{"formula": "YVO4 (300 K)", "source": "experimental", "Knoop hardness [kgf/mm²]": 480}
{"formula": "C (Fd-3m, diamond, load 0.1 kgf)", "source": "experimental", "Knoop hardness [kgf/mm²]": 7575}
{"formula": "CdS (hexagonal, 100 g load, along c, 298 K)", "source": "experimental", "Knoop hardness [kgf/mm²]": 121}
{"formula": "W2B5", "source": "experimental", "Knoop hardness [kgf/mm²]": 2700}
{"formula": "CaB6 (100 g load, approximate)", "source": "experimental", "Knoop hardness [kgf/mm²]": 2500}
{"formula": "U (polycrystal, α, alpha-rolled, longitudinal specimen, 1000 g load)", "source": "experimental", "Knoop hardness [kgf/mm²]": 320}
{"formula": "MnS ((011) face, α, along = long axis of indent, along [010], 293 K)", "source": "experimental", "Knoop hardness [kgf/mm²]": 119}
{"formula": "TiC (face centered cubic, 293 K)", "source": "experimental", "Knoop hardness [kgf/mm²]": 2470}
{"formula": "C (Fd-3m, diamond, 100 g load)", "source": "experimental", "Knoop hardness [kgf/mm²]": 8500}
{"formula": "Au (film, electroplated 10 um film, 2 gf load, annealed 30,000 s at 350 C to release hydrogen, some residual bubbles)", "source": "experimental", "Knoop hardness [kgf/mm²]": 66}
{"formula": "BN (cubic, HK 0.1)", "source": "experimental", "Knoop hardness [kgf/mm²]": 4700}
{"formula": "SiC ((10-10) face, hexagonal, along [0001])", "source": "experimental", "Knoop hardness [kgf/mm²]": 2300}
{"formula": "BN (P63mc, wurtzite)", "source": "experimental", "Knoop hardness [kgf/mm²]": 3400}
{"formula": "Al (Fm-3m, (110) face, fcc, along [001])", "source": "experimental", "Knoop hardness [kgf/mm²]": 22}
{"formula": "SiO2 (amorphous, fused silica)", "source": "experimental", "Knoop hardness [kgf/mm²]": 635}
{"formula": "CsBr (200 g load)", "source": "experimental", "Knoop hardness [kgf/mm²]": 19.5}